{"formula": "Mo (heat of sublimation at melting point)", "source": "experimental", "cohesive energy [kcal/mol]": 150.4}
{"formula": "Cs (0 K)", "source": "experimental", "cohesive energy [kcal/mol]": 19.1}
{"formula": "K (heat of sublimation at 25 C, 298 K)", "source": "experimental", "cohesive energy [kcal/mol]": 21.5}
{"formula": "K (enthalpy of sublimation to atoms)", "source": "experimental", "cohesive energy [kcal/mol]": 21.5}
{"formula": "Mg (enthalpy of atomisation at 0 K, 0 K)", "source": "experimental", "cohesive energy [kcal/mol]": 35.313}
{"formula": "Cr (Im-3m, bcc, enthalpy of atomization, 298 K)", "source": "experimental", "cohesive energy [kcal/mol]": 95}
{"formula": "ZnTe", "source": "experimental", "cohesive energy [kcal/mol]": 109}
{"formula": "Ir (heat of sublimation)", "source": "experimental", "cohesive energy [kcal/mol]": 159.9}
{"formula": "Th (atomization enthalpy at 298 K, 298 K)", "source": "experimental", "cohesive energy [kcal/mol]": 137.5}
{"formula": "Bi (enthalpy of atomisation at 298 K, 298.15 K)", "source": "experimental", "cohesive energy [kcal/mol]": 49.5}
{"formula": "Si (heat of formation of gaseous atoms)", "source": "experimental", "cohesive energy [kcal/mol]": 107}
{"formula": "Mo (enthalpy of atomization at 298 K, 298 K)", "source": "experimental", "cohesive energy [kcal/mol]": 157.3}
{"formula": "Ge (enthalpy of atomisation)", "source": "experimental", "cohesive energy [kcal/mol]": 80}
{"formula": "Pd (heat of sublimation of the metal)", "source": "experimental", "cohesive energy [kcal/mol]": 91}
{"formula": "Ru (P63/mmc, hcp, heat of sublimation)", "source": "experimental", "cohesive energy [kcal/mol]": 155}
{"formula": "Ru (P63/mmc, hcp, enthalpy of atomization, 298 K)", "source": "experimental", "cohesive energy [kcal/mol]": 153}
{"formula": "Th (enthalpy of atomization at 298.15 K, 298 K)", "source": "experimental", "cohesive energy [kcal/mol]": 136.6}
{"formula": "Zr (heat of sublimation to monatomic gas at 298 K, 298 K)", "source": "experimental", "cohesive energy [kcal/mol]": 144.2}
{"formula": "Cu (enthalpy of formation of gaseous atoms, 298 K)", "source": "experimental", "cohesive energy [kcal/mol]": 81}
{"formula": "GaSb (four-coordinate structure)", "source": "experimental", "cohesive energy [kcal/mol]": 139}
{"formula": "Pb (heat of atomization, 300 K)", "source": "experimental", "cohesive energy [kcal/mol]": 46.8}
{"formula": "Ti (enthalpy of atomisation at 0 K, 0 K)", "source": "experimental", "cohesive energy [kcal/mol]": 111.65}
{"formula": "Rh (heat of sublimation to free atoms, 298 K)", "source": "experimental", "cohesive energy [kcal/mol]": 138}
{"formula": "Hf (298 K)", "source": "experimental", "cohesive energy [kcal/mol]": 145}